According to lab measurements, Al2(MoO4)3 (orthorhombic Sc2(WO4)3 type, along a, 523 to 923 K) has a linear thermal expansion coefficient of -0.94 10⁻⁶/K.

According to lab measurements, SiC (ceramic, pressureless sintered, 3.14 g/cm3) has a linear thermal expansion coefficient of 4.3 10⁻⁶/K.

According to lab measurements, Co (100 K) has a linear thermal expansion coefficient of 6.8 10⁻⁶/K.

In the laboratory, Al (unreinforced metal) shows a linear thermal expansion coefficient of 23.6 10⁻⁶/K.

According to lab measurements, Sb (in the basal plane, 100 K) has a linear thermal expansion coefficient of 5.99 10⁻⁶/K.

In the laboratory, TiO2 (ceramic, 100 K) shows a linear thermal expansion coefficient of 6.5 10⁻⁶/K.

According to lab measurements, Mn (α) has a linear thermal expansion coefficient of 22.3 10⁻⁶/K.

In the laboratory, Al (293 K) shows a linear thermal expansion coefficient of 22.9 10⁻⁶/K.

In the laboratory, BeO (ceramic, 99.5% BeO, specific gravity 2.88, 298 to 573 K) shows a linear thermal expansion coefficient of 6 10⁻⁶/K.

In the laboratory, Co (1200 K) shows a linear thermal expansion coefficient of 17.7 10⁻⁶/K.

In the laboratory, Bi2V0.9Cu0.1O5.5 (ceramic, oxygen-deficient, O5.5-delta, 300 to 730 K) shows a linear thermal expansion coefficient of 15.3 10⁻⁶/K.

According to lab measurements, Al2SiO5 (Pnma, sillimanite, 298 to 1173 K) has a linear thermal expansion coefficient of 6 10⁻⁶/K.

In the laboratory, Ga (orthorhombic, along a, 273 to 293 K) shows a linear thermal expansion coefficient of 11.5 10⁻⁶/K.

According to lab measurements, SnO2 (P42/mnm, rutile, along c, 843 K) has a linear thermal expansion coefficient of 6.6 10⁻⁶/K.

According to lab measurements, BaTiO3 (perovskite, 300 to 700 K) has a linear thermal expansion coefficient of 10 10⁻⁶/K.

According to lab measurements, Cu (273 to 873 K) has a linear thermal expansion coefficient of 18.48 10⁻⁶/K.

According to lab measurements, ScPO4 (I41/amd, zircon, along a, 293 to 1473 K) has a linear thermal expansion coefficient of 4.1 10⁻⁶/K.

In the laboratory, Se (hexagonal (grey, metallic), in the basal plane, 288 to 333 K) shows a linear thermal expansion coefficient of 74.09 10⁻⁶/K.

According to lab measurements, Ti (along a, 298 to 973 K) has a linear thermal expansion coefficient of 9.55 10⁻⁶/K.

In the laboratory, AlPO4 (low cristobalite, orthorhombic, mean below transition to cubic phase, along b) shows a linear thermal expansion coefficient of 27.2 10⁻⁶/K.

According to lab measurements, ZnO (P63mc, B4, in the basal plane) has a linear thermal expansion coefficient of 6.9 10⁻⁶/K.

According to lab measurements, Sn (β, 298 K) has a linear thermal expansion coefficient of 21.2 10⁻⁶/K.

In the laboratory, ZnS (cubic, 200 K) shows a linear thermal expansion coefficient of 5.17 10⁻⁶/K.

In the laboratory, TiC (face-centred cubic) shows a linear thermal expansion coefficient of 7.74 10⁻⁶/K.

According to lab measurements, Cs8Sn44 (powder, clathrate type I, 300 to 510 K) has a linear thermal expansion coefficient of 15.59 10⁻⁶/K.

According to lab measurements, Ti (99.0% purity, 293 to 366 K) has a linear thermal expansion coefficient of 8.64 10⁻⁶/K.

In the laboratory, NaF (300 K) shows a linear thermal expansion coefficient of 34 10⁻⁶/K.

According to lab measurements, KNO3 (aragonite type) has a linear thermal expansion coefficient of 60 10⁻⁶/K.

In the laboratory, SiO2 (amorphous, fused silica, listed at 100 °C, possibly mean from 0 °C, 373 K) shows a linear thermal expansion coefficient of 0.51 10⁻⁶/K.

According to lab measurements, BaSnB2O6 (ceramic, low-temperature cofired ceramic) has a linear thermal expansion coefficient of 5.4 10⁻⁶/K.

In the laboratory, NiO (2073 K) shows a linear thermal expansion coefficient of 16.3 10⁻⁶/K.

According to lab measurements, Th0.92Ce0.08O2 (Fm-3m, powder, fluorite, 298 to 1473 K) has a linear thermal expansion coefficient of 10.01 10⁻⁶/K.